Reported measurements

| composition | density [g/cm³], lab-measured |
|---|---|
| Ag3AsS3 (proustite, specific gravity of natural mineral) | 5.55 |
| Na2CaMg(PO4)2 (P21/c, brianite, synthetic) | 3.1 |
| NiTe2 (P-3m1, melonite, calculated from cell) | 7.74 |
| CuGaS2 (I-42d, gallite, calculated from X-ray cell) | 4.35 |
| Cu2AgPbBiS4 (ángelaite, calculated from X-ray cell) | 6.89 |
| Pd (at STP) | 12.02 |
| Pb13CuSb7S24 (meneghinite) | 6.38 |
| Hf (hexagonal) | 13.1 |
| FeWO4 (ferberite) | 7.45 |
| Mg2SiO4 (1200 K) | 3.122 |
| SnO2 (cassiterite, mean value for mineral) | 7.02 |
| (ZrO2)0.98(Y2O3)0.02 (ceramic, tetragonal, TZP, 2 mol% Y2O3, minor cubic phase) | 6.05 |
| BPO4 (tetragonal, X-ray density, grown by chemical transport) | 2.804 |
| Ba(Gd0.67W0.33)O3 (perovskite, from unit-cell volume) | 7.842 |
| LiMn(PO4) (lithiophilite, printed as specific gravity) | 3.34 |
| Na2HPO4(H2O)7 (approximate value) | 1.7 |
| (NH4)2.77Rb0.23Ga2(PO4)3 (monoclinic, calculated from X-ray cell) | 2.8149 |
| Lu3Al5O12 (Ce-doped) | 6.67 |
| CaWO4 (I41/a, scheelite, specific gravity, natural gem mineral) | 6.1 |
| Ca11InSb9 (orthorhombic, X-ray density) | 4.38 |
| Ce0.12Zr0.88O2 (ceramic, tetragonal, hot isostatically pressed 12Ce-TZP) | 6.26 |
| NaAl3(PO4)2(OH)4(H2O)2 (wardite, specific gravity of mineral) | 2.81 |
| Cu2GeTe3 (tetragonal, X-ray density from lattice parameters) | 6.13 |
| K2SeO4 (Pnma, phase II, orthorhombic Pnam) | 3.052 |
| HgTe (290 K) | 8.079 |
| Na2SO4 (293 to 298 K) | 2.68 |
| TiF2 (powder, 298 K) | 3.79 |
| Al(OH)3 (P-3m1, bayerite) | 2.53 |
| TiB2 (hexagonal) | 4.49 |
| SiO2 (high cristobalite (cubic), high-temperature form) | 2.21 |
| RbBr (cubic, given as specific gravity) | 3.35 |
| Ba(Dy0.5Pa0.5)O3 (perovskite-type) | 7.6 |